Laboratory data

By experiment, one obtains for CaMnSiO4 (Pnma, at 589 nm, glaucochroite, olivine type, synthetic, greatest principal value) a refractive index of 1.736.
Measurements on TlGa(SO4)2(H2O)12 (at 589 nm) yield a refractive index of 1.5067.
By experiment, one obtains for InP (at 2066.4 nm) a refractive index of 3.129.
By experiment, one obtains for SrSO4 (Pnma, at 589 nm, celestine, greatest principal value, 293 K) a refractive index of 1.631.
Measurements on CaMgSi2O6 (at 589 nm, diopside, middle principal value) yield a refractive index of 1.672.
Measurements on NaCa2Al2(PO4)2F4(OH)(H2O)2 (P21/m, at 589 nm, morinite, least principal value) yield a refractive index of 1.551.
Measurements on Ni(ClO4)2(H2O)6 (at 589 nm, along c) yield a refractive index of 1.498.
Measurements on As2S3 (amorphous) yield a refractive index of 2.61.
By experiment, one obtains for BaCa(CO3)2 (at 589 nm, barytocalcite, least principal value) a refractive index of 1.525.
Measurements on LiI(H2O)3 (at 589 nm, least principal value) yield a refractive index of 1.625.
Measurements on H2(NH4)Fe(PO4)2 (at 589 nm, greatest principal value) yield a refractive index of 1.67.
Measurements on ZrSiO4 (I41/amd, at 589 nm, zircon, in the basal plane) yield a refractive index of 1.923.
Measurements on MgSO4(H2O) (at 589 nm, kieserite, least principal value) yield a refractive index of 1.52.
By experiment, one obtains for CuFe2(OH)2(PO4)2(H2O)4 (at 589 nm, middle principal value) a refractive index of 1.742.
By experiment, one obtains for Ta2O5 (film, sol-gel dip coating, visible) a refractive index of 2.1.
Measurements on CaMgSi2O6 (at 589 nm, diopside, greatest principal value) yield a refractive index of 1.6961.
Measurements on SbI3 (at 671 nm, along c) yield a refractive index of 2.36.
Measurements on HIO3 (at 532 nm, middle principal value, 293 K) yield a refractive index of 1.983.
Measurements on Cu (film, at 10250 nm, evaporated) yield a refractive index of 11.
Measurements on BeAl2O4 (at 589 nm, chrysoberyl, natural mineral, indices variable, least principal value) yield a refractive index of 1.747.
By experiment, one obtains for CsV(SO4)2(H2O)12 (at 589 nm, alum) a refractive index of 1.478.
Measurements on Na3VO4(H2O)12 (at 589 nm, in the basal plane, 298 K) yield a refractive index of 1.5095.
By experiment, one obtains for AlP (F-43m, at 500 nm, zinc-blende) a refractive index of 2.99.
By experiment, one obtains for TlCl (at 650 nm, 298 K) a refractive index of 2.223.
Measurements on Ca4Si3O9(OH)2 (at 589 nm, foshagite, middle principal value) yield a refractive index of 1.594.
By experiment, one obtains for NH4B5O8(H2O)4 (Aea2, at 589 nm, least principal value) a refractive index of 1.431.
By experiment, one obtains for NaCl (Fm-3m, at 10000 nm, rock salt, relative to air, 293 K) a refractive index of 1.4948.
Measurements on AlN (at 225 nm, in the basal plane, 300 K) yield a refractive index of 2.55.
By experiment, one obtains for MgSiO3 (at 589 nm, enstatite (orthorhombic), single value for anisotropic crystal) a refractive index of 1.65.
Measurements on TiO2 (at 589 nm, rutile, in the basal plane) yield a refractive index of 2.616.
By experiment, one obtains for Mg2(CO3)(HBO3)(H2O)5 (P2/m, at 589 nm, canavesite, greatest principal value) a refractive index of 1.505.
Measurements on GaAs0.75P0.25 (polycrystal, at 780 nm, Se- or Te-doped, n~1e18 cm-3, 87 K) yield a refractive index of 3.45.